Table 2. Bandgap of some solids
Material	E_g (eV)
Cs2ZnGe3Se8	2.31
Li2MnSnSe4	2.03